Measured properties

## CaHAsO4 (P-1, weilite, shortest As-O distance, As(1) site, for As-O)
Measured results
bond length: 1.7 Å

## IrP3 (Im-3, skutterudite, longer side of pnicogen rectangle, for P-P)
Measured results
bond length: 2.3 Å

## Be (hcp, for Be-Be)
Measured results
bond length: 2.2 Å

## Zn3(BO3)2 (C2/c, monoclinic, Zn(2)-O(4), for Zn-O)
Measured results
bond length: 2 Å